Measured properties

- LiTaO3: ferroelectric Curie temperature (measured) 620 °C
- Pb(Zn0.3333Nb0.6667)0.2(Zr0.5Ti0.5)0.8O3 (ceramic, perovskite, temperature of permittivity maximum, diffuse transition, undoped): ferroelectric Curie temperature (measured) 323 °C
- PbZr0.52Ti0.48O3 (film, polycrystalline sputtered film, nominal target composition): ferroelectric Curie temperature (measured) 325 °C
- Sr9MgNb14O45: ferroelectric Curie temperature (measured) 10 °C
- PbMg0.1333Nb0.2667Zr0.25Ti0.35O3 (ceramic, Mn-doped, <001> textured 93%, contains 3% BaTiO3 templates): ferroelectric Curie temperature (measured) 210 °C
- Sr0.75Ba0.25Nb2O6 (tungsten bronze): ferroelectric Curie temperature (measured) 75 °C
- Pb0.94Ge0.06Te: ferroelectric Curie temperature (measured) -113 °C
- KTa0.65Nb0.35O3: ferroelectric Curie temperature (measured) 0 °C
- SrBi2(Ta0.8W0.2)2O9 (ceramic, sintered at 1200 °C): ferroelectric Curie temperature (measured) 390 °C
- SbSI (most quoted value; varies with material): ferroelectric Curie temperature (measured) 22 °C
- (NH4)2BeF4: ferroelectric Curie temperature (measured) -98 °C
- PbZr0.53Ti0.47O3 (ceramic): ferroelectric Curie temperature (measured) 385 °C
- Pb(Hf0.53Ti0.47)O3 (perovskite, morphotropic phase boundary composition): ferroelectric Curie temperature (measured) 340 °C
- K0.5Bi0.5TiO3 (tetragonal perovskite): ferroelectric Curie temperature (measured) 380 °C
- Pb(In0.5Nb0.5)0.65Ti0.35O3 (starting composition): ferroelectric Curie temperature (measured) 269 °C
- BaTiO3 (ceramic, 0.05 wt% Er additive): ferroelectric Curie temperature (measured) 128 °C
- K3Li2Nb5O15 (tungsten bronze, Nb-rich crystal, 55.0 mol% Nb2O5): ferroelectric Curie temperature (measured) 370 °C
- Bi4Ti3O12 (layered perovskite): ferroelectric Curie temperature (measured) 675 °C
- BiSBr: ferroelectric Curie temperature (measured) -170 °C
- LiNbO3 (approximate, commercial near-congruent lithium-deficient material): ferroelectric Curie temperature (measured) 1140 °C
- Pb2Bi4Ti5O18 (ceramic, sol-gel, sintered at 1050 C, 95% dense): ferroelectric Curie temperature (measured) 292 °C
- NaH3(SeO3)2 (α to β transition, second-order close to first-order): ferroelectric Curie temperature (measured) -78.6 °C
- LiTaO3 (stoichiometric powder mixture, approximate): ferroelectric Curie temperature (measured) 690 °C
- BaBi2Nb2O9 (ceramic): ferroelectric Curie temperature (measured) 340 °C
- La2Ti2O7 (ceramic, perovskite layer): ferroelectric Curie temperature (measured) 1460 °C
- Ba2NaNb5O15 (tungsten bronze): ferroelectric Curie temperature (measured) 580 °C
- BaTiO3 (perovskite, tetragonal to cubic): ferroelectric Curie temperature (measured) 130.5 °C
- Pb1.1Nb0.04Zr0.2Ti0.8O3 (tetragonal, cubic to tetragonal, nominal composition with excess Pb): ferroelectric Curie temperature (measured) 400 °C
- Pb0.85Sr0.15Zr0.53Ti0.47O3 (ceramic): ferroelectric Curie temperature (measured) 265 °C
- PbTiO3: ferroelectric Curie temperature (measured) 495 °C
- PbNb2O6 (ceramic, commercial transducer ceramic): ferroelectric Curie temperature (measured) 550 °C
- Bi4Ti2.98W0.01Nb0.01O12 (ceramic): ferroelectric Curie temperature (measured) 655 °C